composition & method & density [g/cm³] \\
\hline
H2 (solid, solid at its melting point, 14 K) & experiment & 0.0871 \\
Ce (P63/mmc, hcp) & experiment & 6.81 \\
BaAg0.5I0.5O3 (perovskite, X-ray density) & experiment & 6.64 \\
TaSi2 (P6222, C40) & experiment & 9.07 \\